compound & method & unit cell \\
\hline
Mn2.77Ga (I4/mmm, film, D0_22, on SrTiO3 (001)) & experiment & a = 3.91 Å, c = 7.12 Å \\
LuNiGa4 (YNiAl4 type) & experiment & a = 4.02 Å, b = 14.92 Å, c = 6.53 Å \\
Na2Mg2TeO6 (P6322) & experiment & a = 5.25 Å, c = 11.26 Å \\
CaC2 (tI6) & experiment & a = 3.89 Å \\
DyCrO3 (orthorhombic) & experiment & a = 5.26 Å \\
V2CsP5O16 & experiment & a = 7.54 Å, b = 9.41 Å, c = 10.17 Å \\
K (4.2 K) & experiment & a = 5.2 Å \\
Si2Te3 (hexagonal superstructure cell) & experiment & c = 13.46 Å \\
ErSF (P63/mmc, powder, hexagonal β) & experiment & a = 4.03 Å, c = 16.45 Å \\
CsInSnSe4 (orthorhombic) & experiment & c = 12.73 Å \\
Li9Ga3(P2O7)3(PO4)2 (trigonal) & experiment & c = 13.59 Å \\
Sc15C19 (Sc15C19 type, tetragonal, 298 K) & experiment & a = 7.5 Å, c = 15 Å \\